Reported measurements

Measurements on KI (film, near-infrared) yield a refractive index of 1.65.
Measurements on PbSe (at 5000 nm) yield a refractive index of 4.91.
By experiment, one obtains for Zn2SiO4 (R-3, at 671 nm, willemite, in the basal plane) a refractive index of 1.689.
By experiment, one obtains for NH4Cl (solid, visible light, dry salt) a refractive index of 1.64.
By experiment, one obtains for TlClO4 (at 589 nm, orthorhombic, greatest principal value) a refractive index of 1.6542.
Measurements on As2S3 (P21/c, at 589 nm, orpiment, least principal value) yield a refractive index of 2.4.
By experiment, one obtains for CaTiO3 (perovskite) a refractive index of 2.3.
Measurements on NaGe3AlO8 (at 589 nm, middle principal value) yield a refractive index of 1.61.
By experiment, one obtains for Y3Al5O12 (at 435.8 nm, garnet, 298 K) a refractive index of 1.8529.
By experiment, one obtains for LiSiAlO4 (at 589 nm, biaxial form, middle principal value) a refractive index of 1.578.
By experiment, one obtains for LiNbO3 (at 632.8 nm, 5 mol% MgO-doped, Li/Nb = 0.97, along c) a refractive index of 2.1922.
Measurements on Li4SiO4 (at 589 nm, least principal value) yield a refractive index of 1.602.
Measurements on La2(SO4)3(H2O)9 (along c) yield a refractive index of 1.57.
By experiment, one obtains for CsF (at 589 nm) a refractive index of 1.484.
By experiment, one obtains for CaSiO3 (at 589 nm, wollastonite-Tc (triclinic), least principal value) a refractive index of 1.618.
Measurements on Ca0.85Na0.15Al1.85Si2.15O8 (at 589 nm, bytownite, triclinic, least principal value) yield a refractive index of 1.568.
By experiment, one obtains for Fe3(AsO4)2(H2O)8 (at 589 nm, symplesite, middle principal value) a refractive index of 1.668.
Measurements on Na2SO4 (at 589 nm, II, greatest principal value) yield a refractive index of 1.48.
Measurements on AlPO4 (at 1600 nm, along c, 298 K) yield a refractive index of 1.5174.
Measurements on ZrO2 yield a refractive index of 2.15.
Measurements on ZnS (F-43m, sphalerite, average between LO phonon and gap (n infinity), 298 K) yield a refractive index of 2.3.
By experiment, one obtains for K2Mg(SO4)2(H2O)6 (at 486.1 nm, picromerite, greatest principal value) a refractive index of 1.481.
By experiment, one obtains for SiO2 (amorphous, film, at 546 nm, electron-gun evaporated, densified in N2 at 985 C) a refractive index of 1.46.
Measurements on CsClO4 (at 589 nm, orthorhombic, greatest principal value, 298 K) yield a refractive index of 1.4804.